Measured properties

## Fe2SiO4 (Pnma, fayalite (olivine))
Experimental results
density: 4.39 g/cm³

## CaAlB3O7 (johachidolite)
Experimental results
density: 3.44 g/cm³